Values from experiment

FePd3 (Pm-3m, powder, AuCu3 type, partially ordered, 12% Pd on Fe sites, 296 K) by measurement -> unit cell a = 3.852 Å
Ag2HgI4 (I-4, β) by measurement -> unit cell a = 6.33 Å, c = 12.624 Å
MnSO3(H2O)3 by measurement -> unit cell a = 9.72 Å, b = 5.63 Å, c = 9.53 Å
Cd2Te3O9 (monoclinic) by measurement -> unit cell a = 9.304 Å, b = 7.32 Å, c = 13.248 Å
Tb2Hf2O7 (Fd-3m, pyrochlore) by measurement -> unit cell a = 10.45 Å
LaNi5H3 (P6/mmm) by measurement -> unit cell a = 5.302 Å, c = 4.066 Å
LiH (Fm-3m, rock-salt, deuteride, 7LiD isotopic composition, 81 K) by measurement -> unit cell a = 4.05 Å
V2PC (MAX phase) by measurement -> unit cell a = 3.07 Å, c = 10.91 Å
InI (orthorhombic) by measurement -> unit cell a = 4.76 Å, b = 12.78 Å, c = 4.912 Å
Na3KAl4Si4O16 (P63, nepheline, natural, K site 30% vacant) by measurement -> unit cell a = 10.01 Å, c = 8.405 Å
TlPbAs2SbS6 (jentschite) by measurement -> unit cell a = 8.1 Å, b = 23.92 Å, c = 5.89 Å
Bi2Te3 (R-3m, trigonal, layered) by measurement -> unit cell a = 4.38 Å, c = 30.36 Å